composition	unit cell (measured)
Ca14Si24O58(OH)8(H2O)2 (P-3, truscottite)	a = 9.731 Å, c = 18.84 Å